When Ba (standard enthalpy of atomization, not 0 K) is measured, the cohesive energy is 180 kJ/mol.

When Zn (standard enthalpy of atomisation, 298 K) is measured, the cohesive energy is 131 kJ/mol.

Researchers measured Rb (standard enthalpy of sublimation) and found that its cohesive energy is 82 kJ/mol.

Researchers measured Co (atomisation enthalpy) and found that its cohesive energy is 425 kJ/mol.

When Er (standard enthalpy of atomization) is measured, the cohesive energy is 316 kJ/mol.

Researchers measured Ag (standard atomisation enthalpy) and found that its cohesive energy is 289 kJ/mol.

When Al (atomization enthalpy at 298 K, 298 K) is measured, the cohesive energy is 329.3 kJ/mol.

Researchers measured Bi (standard enthalpy of atomisation, 298 K) and found that its cohesive energy is 207 kJ/mol.

When Cs (atomization enthalpy at 298 K, 298 K) is measured, the cohesive energy is 79 kJ/mol.

Researchers measured Ca (standard enthalpy of sublimation, not 0 K) and found that its cohesive energy is 176.6 kJ/mol.

When LiF (298 K) is measured, the cohesive energy is 854.33 kJ/mol.

Researchers measured Be (atomisation enthalpy) and found that its cohesive energy is 325 kJ/mol.